Laboratory data

[measured] ZnGeAs2 (298 K): thermal conductivity = 10.5 W/(m K)
[measured] Fe: thermal conductivity = 76.1 W/(m K)
[measured] Si3N4 (ceramic, sintered, typical grade, 873 K): thermal conductivity = 18 W/(m K)
[measured] Ba8Ga16Si30 (Pm-3n, type I clathrate, lattice part, 10 K): thermal conductivity = 1.2 W/(m K)
[measured] Al (400 K): thermal conductivity = 241 W/(m K)
[measured] Bi2Te3 (n-type, n(77 K) = 3e17 cm-3, 80 K): thermal conductivity = 6.4 W/(m K)
[measured] BeO (99.5% BeO, 300 K): thermal conductivity = 272 W/(m K)
[measured] Hg (rhombohedral, along c, 100 K): thermal conductivity = 39.4 W/(m K)
[measured] Mg(NO3)2(H2O)6: thermal conductivity = 0.65 W/(m K)
[measured] Mg2SiO4 (ceramic, forsterite, 4.4% porosity, 500 K): thermal conductivity = 5.6 W/(m K)
[measured] B4C (ceramic, hot-pressed, about 95% dense, 323 K): thermal conductivity = 28.78 W/(m K)
[measured] WC (hexagonal): thermal conductivity = 121.42 W/(m K)